Values from experiment

As measured, Mg70Ca10Al20 (amorphous) is found to have a Vickers hardness of 199 kgf/mm².
B4C (HV1, mean value) was studied experimentally, and its Vickers hardness equals 3700 kgf/mm².
Zn (polycrystal, bulk metallurgical metal, HV0.2 load) was studied experimentally, and its Vickers hardness equals 20 kgf/mm².
Ti0.922Fe0.043Al0.035 (β, quenched from beta field, composition converted from nominal wt%) was studied experimentally, and its Vickers hardness equals 370 kgf/mm².
As measured, Ge0.4Sn0.6Se4 (amorphous, 100 g load) is found to have a Vickers hardness of 129 kgf/mm².
As measured, MnTe0.07Se0.93 (Fm-3m, NaCl type) is found to have a Vickers hardness of 82 kgf/mm².
As measured, Ti0.882Al0.118 (as-cast, single grain of soft orientation, nominal 7 wt% Al) is found to have a Vickers hardness of 237 kgf/mm².
TiN (film, unbalanced magnetron sputtered) was studied experimentally, and its Vickers hardness equals 3150 kgf/mm².
As measured, Mg80Y10Cu10 (amorphous, melt-spun ribbon) is found to have a Vickers hardness of 218 kgf/mm².
As measured, Np (99.1% pure) is found to have a Vickers hardness of 355 kgf/mm².
As measured, SiC (ceramic, β, pressureless-sintered dense commercial ceramic) is found to have a Vickers hardness of 2500 kgf/mm².
C (Fd-3m, diamond, highest value) was studied experimentally, and its Vickers hardness equals 10400 kgf/mm².
FeO (wüstite, 298 K) was studied experimentally, and its Vickers hardness equals 460 kgf/mm².
As measured, Pt (as-cast) is found to have a Vickers hardness of 43 kgf/mm².
Sb was studied experimentally, and its Vickers hardness equals 42 kgf/mm².
CuFeS2 (chalcopyrite) was studied experimentally, and its Vickers hardness equals 194 kgf/mm².
CrN was studied experimentally, and its Vickers hardness equals 1180 kgf/mm².
W (Im-3m, bcc) was studied experimentally, and its Vickers hardness equals 225 kgf/mm².
As measured, MnO2 (pyrolusite, natural mineral, mean, isotropic sections) is found to have a Vickers hardness of 279 kgf/mm².
ZrO2 (ceramic, approximate) was studied experimentally, and its Vickers hardness equals 1500 kgf/mm².
As measured, Ni (film, jet pulse electrodeposited coating, without particles) is found to have a Vickers hardness of 431.1 kgf/mm².
BN (cubic) was studied experimentally, and its Vickers hardness equals 6000 kgf/mm².
Rh (soft condition) was studied experimentally, and its Vickers hardness equals 130 kgf/mm².
As measured, Pd80Si20 (amorphous) is found to have a Vickers hardness of 480 kgf/mm².